{"formula": "Ni (from difference of sublimation and vaporization enthalpies at melting point)", "source": "measured", "heat of fusion [kcal/mol]": 4.6}
{"formula": "WOBr4", "source": "measured", "heat of fusion [kcal/mol]": 14.7}
{"formula": "Yb", "source": "measured", "heat of fusion [kcal/mol]": 1.83}
{"formula": "SbBr3", "source": "measured", "heat of fusion [kcal/mol]": 3.51}
{"formula": "Sr", "source": "measured", "heat of fusion [kcal/mol]": 1.978}
{"formula": "HgCl2", "source": "measured", "heat of fusion [kcal/mol]": 4.2}
{"formula": "Sb2O3 (B (high-temperature solid))", "source": "measured", "heat of fusion [kcal/mol]": 13.15}
{"formula": "CuBr (C)", "source": "measured", "heat of fusion [kcal/mol]": 1.72}
{"formula": "Al2O3 (sapphire)", "source": "measured", "heat of fusion [kcal/mol]": 26}
{"formula": "I2", "source": "measured", "heat of fusion [kcal/mol]": 3.6}
{"formula": "Ba", "source": "measured", "heat of fusion [kcal/mol]": 1.852}
{"formula": "NiS (α (hexagonal), incongruent melting, from high-temperature enthalpy data)", "source": "measured", "heat of fusion [kcal/mol]": 7.2}